Experiment gives NdMgAl11O19 (P63/mmc, powder, magnetoplumbite) a unit cell of a = 5.585 Å, c = 21.88 Å.

Experiments find that Dy6Si2.5S14 (hexagonal) has a unit cell of a = 9.755 Å, c = 5.7 Å.

Experiments find that K3Ga3Ge7S20 (monoclinic, 153 K) has a unit cell of a = 6.766 Å, b = 37.527 Å, c = 6.68 Å.

Experiments find that Fe (Im-3m, bcc, delta-Fe at the gamma-delta transition, 1665 K) has a unit cell of a = 2.932 Å.

Experiments find that Ba5CuIr3O12 (P321) has a unit cell of a = 10.144 Å, c = 21.655 Å.

Experiment gives NdTiO3 (GdFeO3 type, Pbnm setting) a unit cell of a = 5.525 Å, b = 5.659 Å, c = 7.791 Å.

Experiments find that In2Pb4Bi4S13 (orthorhombic) has a unit cell of a = 21.344 Å, b = 4.002 Å, c = 26.494 Å.

Experiment gives Pd7P3 (hexagonal axes) a unit cell of a = 11.94 Å, c = 7.04 Å.

Experiments find that Cu(UO2)2(PO4)2(H2O)11 (I4/mmm, torbernite) has a unit cell of a = 7.06 Å, c = 20.5 Å.

Experiment gives MnFe2O4.02 (Fd-3m, ceramic, spinel, quenched from 1150 C) a unit cell of a = 8.513 Å.

Experiments find that SmAu1.6Ga2.4 (P4/nmm, CaBe2Ge2 type) has a unit cell of a = 4.255 Å, c = 10.791 Å.

Experiments find that La2F(AuF4)5 (P41212) has a unit cell of a = 8.371 Å, c = 26.049 Å.

Experiments find that P3N3F6 (cyclic trimer) has a unit cell of a = 6.948 Å, b = 12.19 Å, c = 8.723 Å.

Experiment gives Zr(HPO4)2(H2O) (α-ZrP, monoclinic layered) a unit cell of a = 9.076 Å.

Experiment gives NaBr a unit cell of a = 5.97 Å.

Experiments find that Cu2ZnSnS4 (powder, stoichiometric, quenched from 750 C) has a unit cell of a = 5.428 Å, c = 10.864 Å.

Experiment gives Nb0.8Pt0.2 (Pm-3n, polycrystal, W3O type (cP8)) a unit cell of a = 5.174 Å.

Experiments find that Nb3Sn (Pm-3n, beta-W type, 75.1 at.% Nb) has a unit cell of a = 5.29 Å.

Experiment gives Fe2O3 (hematite) a unit cell of a = 5.035 Å.

Experiment gives Fe2(SO4)3(H2O)9 (coquimbite) a unit cell of a = 10.87 Å, c = 17.06 Å.

Experiment gives PtPo2 (Cd(OH)2 type (tentative)) a unit cell of a = 4.104 Å, c = 5.606 Å.

Experiments find that LaCoSn2 (CeNiSi2 type) has a unit cell of a = 4.529 Å, b = 17.86 Å, c = 4.529 Å.

Experiment gives Sc2Pb2Si2O9 a unit cell of a = 7 Å, b = 11.3 Å, c = 10.42 Å.

Experiment gives Li3AlP2 (orthorhombic) a unit cell of a = 11.43 Å.